{"formula": "NaHCa2Al4(CO3)4(OH)10 (tunisite, specific gravity)", "source": "experimental", "density [g/cm³]": 2.5}